Experimental results

| composition | ordered moment [μB], measured |
|---|---|
| Fe (Fm-3m, γ (fcc), approximate, metastable γ-Fe at low temperature, for Fe) | 0.7 |